Experiments find that Al3FeSi (γ, monoclinic) has a unit cell of a = 17.8 Å, b = 10.25 Å, c = 8.9 Å.

Experiment gives Cs2CrCl4 (tetragonal) a unit cell of a = 5.215 Å, c = 16.46 Å.